compound	bulk modulus (measured) [GPa]
AgCl (from single-crystal elastic constants, 80 K)	50
V	164
Ag0.9647Zn0.0353 (298 K)	103
NaBr	18
Sn (body-centered tetragonal, high-pressure phase, extrapolated to zero pressure)	57
MgGeO3 (powder, ilmenite)	195
Ca5(PO4)3(OH) (powder, hydroxyapatite)	83
BaO (Fm-3m, halite)	66
MnO (Fm-3m, NaCl type)	143
Co2SiO4 (Fd-3m, spinel)	206
LaF3	105
Ni3Al (Pm-3m, L1_2)	174
C (diamond)	447
Na (Im-3m, bcc, 298 K)	6.9
Ne (fcc, 0 K)	1.1
C70 (R-3m, rhombohedral (rh), 343 K)	8.4
KCl	19
ZnTe	52
Ni3V2O8 (powder, orthorhombic, kagome staircase, third-order Birch-Murnaghan fit, hydrostatic data to 7.6 GPa, 298 K)	139
MgSiO3 (Pnma, bridgmanite, isothermal, K0' = 4.09)	257
Ge (cubic, from single-crystal elastic constants, 73 K)	77
Zn (isothermal, 400 K)	56
RbCaF3 (Pm-3m, cubic perovskite, adiabatic, from single-crystal elastic constants, 298 K)	50
MgSiO3 (Pbca, enstatite, 300 K)	108